Values from experiment

In the laboratory, PrPO4 (P21/c, monazite, 3He, synthetic, for He) shows a diffusion prefactor D0 of 8960 cm²/s.

According to lab measurements, CaAl2Si4O12(H2O)6 (chabazite, self-diffusion, for Ca) has a diffusion prefactor D0 of 0.12 cm²/s.

In the laboratory, GaAs (for S, 700 to 1250 K) shows a diffusion prefactor D0 of 0.0185 cm²/s.

According to lab measurements, Nb (chemical diffusion, limit of 0% Ti, for Ti, 1273 to 1863 K) has a diffusion prefactor D0 of 0.0025 cm²/s.

In the laboratory, U (γ, for Cu, 1050 to 1350 K) shows a diffusion prefactor D0 of 0.002 cm²/s.

According to lab measurements, Cr0.382Ni0.618 (fcc, for Cr, 1164 to 1625 K) has a diffusion prefactor D0 of 0.2 cm²/s.

In the laboratory, Ni0.92W0.08 (chemical interdiffusion, for W, 1273 to 1589 K) shows a diffusion prefactor D0 of 1.95 cm²/s.

According to lab measurements, Xe (solid, for Xe) has a diffusion prefactor D0 of 9.7 cm²/s.